Experimental results

formula, source, linear thermal expansion coefficient [10⁻⁶/K]
Pb (commercial purity), measured, 29.5
SiC (1800 K), measured, 6.5
"AlN (P63mc, wurtzite)", measured, 4
BaTiO3 (unstrained bulk), measured, 9.6
"U (along c, 900 K)", measured, 47.2
Pt0.899Ir0.101 (273 to 973 K), measured, 9.76
"SiO2 (amorphous, fused silica, fiber, nearly pure silica)", measured, 0.54
"WC (polycrystal, 293 K)", measured, 3.7
"C (Fd-3m, diamond, CVD diamond, 573 K)", measured, 2
"U (α, along c, 298 to 598 K)", measured, 23.9
Ti3SiC2, measured, 10
"Nb (Im-3m, bcc)", measured, 7.07
"Cu (polycrystal, oxygen-free copper, 99.9%, 293 to 573 K)", measured, 17.6
"Si (film, polysilicon, 300 K)", measured, 2.4
"MgF2 (along c, 300 K)", measured, 13.4
"Kr (solid, 4 K)", measured, 5
"Pt (Fm-3m, fcc, 298 K)", measured, 8.8
"LiAlSiO4 (β-eucryptite, along c, 1073 K)", measured, -17.6
"Y3Fe3.8Al1.2O12 (polycrystal, 298 K)", measured, 8.3
"Gd2Fe14B (paramagnetic, above Curie temperature, along a)", measured, 13.4
"C (P63/mmc, graphite, in the basal plane, 100 K)", measured, -0.4
"NH4H2AsO4 (KH2PO4 type, along a, 293 K)", measured, 28
Be (at STP), measured, 12
"Mg2Al4Si5O18 (cordierite, along a, 298 to 1273 K)", measured, 2.9
Cu (273 K), measured, 16.1
"Pd (Fm-3m, fcc, 273 to 1273 K)", measured, 13.8
"ZnS (CVD, standard grade, 273 K)", measured, 6.6
"SiC (ceramic, sintered, coarse-grained, 0.5-0.6% porosity, 293 to 773 K)", measured, 4
"LiLuF4 (along a, 100 K)", measured, 3
"W (mean coefficient, 278 K)", measured, 4.68
"Pt (mean linear, 273 to 373 K)", measured, 8.9
Tl (hcp), measured, 29